formula	bulk modulus (experimental) [GPa]
AgCl (295 K)	41.7
EuCu2Si2 (polycrystal, derived from Rayleigh wave modulus assuming bulk modulus = 2 c_R)	108